Laboratory data

When SnO2 (P42/mnm, at 589 nm, cassiterite, in the basal plane) is measured, the refractive index is 1.996.
When CeAsO4 (P21/c, at 589 nm, gasparite, monazite type, natural mineral, greatest principal value) is measured, the refractive index is 1.92.